Experimental results

According to lab measurements, Co (fit where heat capacity is half the Dulong-Petit value, calorimetric) has a Debye temperature of 385 K.

According to lab measurements, Ti (from low-temperature data, calorimetric) has a Debye temperature of 430 K.

According to lab measurements, Pt (from heat capacity near T = half theta, calorimetric) has a Debye temperature of 225 K.

In the laboratory, C (Fd-3m, diamond, fit of heat capacity over whole temperature range, calorimetric) shows a Debye temperature of 1860 K.